Reported measurements

formula	elastic constant C44 (experimental) [GPa]
(TaSe4)2I (near the Peierls transition region, at 15 MHz)	1.4
W (cubic)	152
BaSO4 (barite, 298 K)	12
NbN (film, cubic single-crystal film)	125
TiO2 (tetragonal, 4/mmm)	124
LiH (adiabatic, 77 K)	47.2
Al2O3 (900 K)	132.12
BaSO4 (baryte)	12
NaCl (cubic, 298 K)	12.87
NaF (4 K)	28.99
CaSO4(H2O)2	9.1
Si	80.36